Measured properties

Q: What resistivity has been measured for Cr (973.2 K)?
A: 47.2 μΩ cm.